As measured, FeSe0.89 is found to have a superconducting temperature of 9.91 K.
As measured, Ti0.4V0.5Mo0.1 is found to have a superconducting temperature of 6.2 K.